Values from experiment

SiC (P63mc, 6H, acceptor, one of several levels listed, for Ga) | lab-measured | defect level above the valence band 0.33 eV
Si (interstitial carbon, hole emission, for C) | lab-measured | defect level above the valence band 0.27 eV
SiC (P63mc, 6H, deep centre, ionization energy, for boron-related D-centre) | lab-measured | defect level above the valence band 0.58 eV
SiC (P63mc, film, 4H, Fe3 level, hole trap, p-type epilayer, for Fe) | lab-measured | defect level above the valence band 0.97 eV
Ge (double acceptor, second level, for Zn) | lab-measured | defect level above the valence band 0.095 eV
Si (acceptor, atomic configuration uncertain, for Cu) | lab-measured | defect level above the valence band 0.53 eV
GaP (donor, substitutional, for Ti) | lab-measured | defect level above the valence band 1 eV
SiC (film, 6H, deep acceptor, for boron-related D centre) | lab-measured | defect level above the valence band 0.58 eV
Si (acceptor, substitutional, implanted, annealed 900 C, for In) | lab-measured | defect level above the valence band 0.16 eV
GaAs (+/2+ transition, As on Ga site, EL2 defect, for As antisite) | lab-measured | defect level above the valence band 0.5 eV
Si (double donor, most likely assignment; p-type, proton-irradiated, for divacancy-oxygen complex (V2O)) | lab-measured | defect level above the valence band 0.09 eV
Si (shallow acceptor, for B) | lab-measured | defect level above the valence band 0.045 eV